Measured properties

formula, source, unit cell
Rb3W2Cl9, experimental, "a = 7.24 Å, c = 16.95 Å"